formula, source, band gap [eV]
Si (700 K), measured, 0.97
"SiO2 (amorphous, film, approximate, thermally grown on Si, electron photoemission)", measured, 9.0
"WSe2 (monolayer, electronic gap of MBE-grown monolayer, before chemical treatment, scanning tunneling spectroscopy)", measured, 2.1
PbTe, measured, 0.27
"ZnO (direct, 300 K)", measured, 3.2
"InAs (F-43m, zincblende, 0 K)", measured, 0.43
Ga0.73In0.27P (at direct-indirect crossover composition), measured, 2.24
"SiC (F-43m, 3C, exciton energy gap, binding energy not added, 300 K)", measured, 2.36
"NiWO4 (P2/c, wolframite)", measured, 2.97
Hg3S2Cl2 (β), measured, 2.56
"Si (extrapolated to 0 K from electrical data, Hall and conductivity, 0 K)", measured, 1.21
MoO3 (orthorhombic), measured, 2.9
Ce3Br(SiS4)2 (monoclinic), measured, 2.82
Ti0.7V0.3O2, measured, 1.99
"MgTe (P63mc, β, wurtzite, direct)", measured, 3.49
"CdSe (P63mc, wurtzite, liquid-helium temperature where available)", measured, 1.84
Fe0.94Mn0.06Si2 (Mn-doped FeSi2), measured, 0.8
InAs (77 K), measured, 0.41
BiOBr, measured, 2.77
"Ne (solid, exciton absorption series limit, 4.2 K)", measured, 21.5
Y2O3 (gate dielectric), measured, 6.0
Cs1.1Sn1.9Bi7.9Se14, measured, 0.4
CuInS2, measured, 1.5
"K3Sb (hexagonal, n-type)", measured, 1.1